[experimental] Al2SiO5 (andalusite, 300 K): bulk modulus = 162 GPa
[experimental] Si3N4 (β): bulk modulus = 236 GPa
[experimental] MgBaF4 (orthorhombic, adiabatic, Hill average of single-crystal constants, 293 K): bulk modulus = 60.65 GPa
[experimental] ZnO: bulk modulus = 144.7 GPa